- CsI (Pm-3m, CsCl type): zone-centre TO phonon (measured) 61.5 cm⁻¹
- BaF2: zone-centre TO phonon (measured) 195 cm⁻¹
- RbI (Fm-3m, film, NaCl structure, 298 K): zone-centre TO phonon (measured) 75.5 cm⁻¹
- GaN (P63mc, wurtzite, A1): zone-centre TO phonon (measured) 532.5 cm⁻¹
- GaSb (film, epitaxial film on GaAs, 80 K): zone-centre TO phonon (measured) 228 cm⁻¹
- CdSe (P63mc, wurtzite, average of A1 and E1, unpolarised light, 300 K): zone-centre TO phonon (measured) 165 cm⁻¹
- Si (diamond, zone-centre optical phonon, LO-TO degenerate, zero pressure): zone-centre TO phonon (measured) 518.6 cm⁻¹
- GaN (P63mc, wurtzite, A1, zero-pressure value from fit, 298 K): zone-centre TO phonon (measured) 530.9 cm⁻¹
- CaF2 (Fm-3m, fluorite, F1u mode): zone-centre TO phonon (measured) 259 cm⁻¹
- AlAs (300 K): zone-centre TO phonon (measured) 364 cm⁻¹
- Si (Fd-3m, diamond, 298 K): zone-centre TO phonon (measured) 519 cm⁻¹
- AgCl: zone-centre TO phonon (measured) 100.9 cm⁻¹
- Mg2Ge: zone-centre TO phonon (measured) 222 cm⁻¹
- MgO: zone-centre TO phonon (measured) 401 cm⁻¹
- GaAs (film, polycrystalline CVD film on sapphire): zone-centre TO phonon (measured) 270 cm⁻¹
- TlBr (low temperature): zone-centre TO phonon (measured) 47.2 cm⁻¹
- Sn (α, 300 K): zone-centre TO phonon (measured) 197 cm⁻¹
- BP (F-43m, zincblende): zone-centre TO phonon (measured) 800 cm⁻¹
- LiI (Fm-3m, film, NaCl structure, 90 K): zone-centre TO phonon (measured) 150 cm⁻¹
- GaAs (cubic): zone-centre TO phonon (measured) 268.6 cm⁻¹
- ZnS (P63mc, wurtzite, A1): zone-centre TO phonon (measured) 274 cm⁻¹
- Mg0.47Zn0.53O (film, cubic, lower-frequency, weaker of two TO modes): zone-centre TO phonon (measured) 385 cm⁻¹
- LiCl (table mostly at 300 K): zone-centre TO phonon (measured) 191 cm⁻¹
- Al0.15Ga0.85N (film, E1, lower-frequency mode, strained on GaN, in the basal plane): zone-centre TO phonon (measured) 565.2 cm⁻¹
- AlN (P63mc, wurtzite, E1): zone-centre TO phonon (measured) 672 cm⁻¹
- SiC (wurtzite, A1, along c): zone-centre TO phonon (measured) 788 cm⁻¹
- ZnO (P63mc, film, wurtzite, E1, three-layer nanocrystalline film): zone-centre TO phonon (measured) 411.2 cm⁻¹
- SrF2: zone-centre TO phonon (measured) 219 cm⁻¹
- CdS0.015Se0.985 (A1, upper of two modes, along c): zone-centre TO phonon (measured) 267.5 cm⁻¹
- CdSe0.85Te0.15 (P63mc, wurtzite, CdSe-like mode, average of A1 and E1, 300 K): zone-centre TO phonon (measured) 173 cm⁻¹
- KI (low temperature): zone-centre TO phonon (measured) 110 cm⁻¹
- KCl (Fm-3m, NaCl type): zone-centre TO phonon (measured) 145 cm⁻¹